Experimental results

## Tl2Ba2Ca2Cu3O10 (I4/mmm, Tl-2223)
Measured results
superconducting temperature: 121 K

## Sr2CuO2(CO3)0.85(BO3)0.15 (powder, approximate onset, as sintered at ambient pressure, not bulk superconductivity)
Measured results
superconducting temperature: 25 K